Measured properties

formula & method & unit cell \\
\hline
Cs4PbCl6 (R-3c) & experiment & a = 13.182 Å, c = 16.641 Å \\
BiUO4 (Fm-3m, powder, fluorite, Bi and U disordered on one site) & experiment & a = 5.478 Å \\
TcAl12 (Im-3, WAl12 type) & experiment & a = 7.528 Å \\
FeSi (cubic) & experiment & a = 4.49 Å \\